Reported measurements

- TeO2 (P41212, paratellurite, along [001]): longitudinal speed of sound (measured) 4310 m/s
- Zn4Si2O7(OH)2(H2O) (hemimorphite, near b-c plane; along = direction cosines, along [0.028,-0.967,0.252], 298 K): longitudinal speed of sound (measured) 6309 m/s
- O2 (polycrystal, γ, 52 K): longitudinal speed of sound (measured) 1383 m/s
- W (typical value): longitudinal speed of sound (measured) 5200 m/s
- Pb (polycrystal, fcc): longitudinal speed of sound (measured) 2219 m/s
- Pb0.94Mn0.06Te: longitudinal speed of sound (measured) 2797 m/s
- Zn4Si2O7(OH)2(H2O) (hemimorphite, near a-c plane; along = direction cosines, along [0.169,0.023,-0.985], 298 K): longitudinal speed of sound (measured) 5867 m/s
- Ti (hexagonal, in the basal plane): longitudinal speed of sound (measured) 6000 m/s